Measured properties

- B (β-rhombohedral): unit cell (experimental) a = 10.94 Å, c = 23.81 Å
- Sm2O3 (cubic): unit cell (experimental) a = 10.85 Å
- Sr27W5N28 (cubic): unit cell (experimental) a = 5.25 Å
- Mn3Ga2Ge3O12 (Ia-3d, garnet): unit cell (experimental) a = 12.043 Å
- Tl2Ni3PtS6 (hexagonal): unit cell (experimental) a = 12.36 Å, c = 17.84 Å
- NdTaO4: unit cell (experimental) a = 5.422 Å, b = 5.596 Å, c = 5.242 Å
- BaBe0.75Si1.25 (P6/mmm, AlB2 type): unit cell (experimental) a = 4.05 Å, c = 5.05 Å
- CaAl2Si2O8 (orthorhombic): unit cell (experimental) a = 8.22 Å, b = 8.61 Å, c = 4.84 Å